Experimental results

composition & method & cohesive energy [kJ/mol] \\
\hline
Re (heat of atomisation) & experiment & 769.9 \\
Ta (standard sublimation enthalpy) & experiment & 781.6 \\
Co & experiment & 428.4 \\
P (standard enthalpy of atomisation, not 0 K, 298 K) & experiment & 332.2 \\
Au (standard enthalpy of atomization at 298 K, 298 K) & experiment & 368 \\
Co (atomization enthalpy at 298.15 K, not 0 K, 298.15 K) & experiment & 425.1 \\
Ge (enthalpy of atomisation of the solid metal) & experiment & 372 \\
HgS & experiment & 391 \\
Pr (enthalpy of atomization) & experiment & 357 \\
Cu (enthalpy of atomization at 298 K, 298 K) & experiment & 338.3 \\
As (enthalpy of atomization at 298 K, from standard state, 298 K) & experiment & 302.5 \\
Ca (standard enthalpy of sublimation) & experiment & 177 \\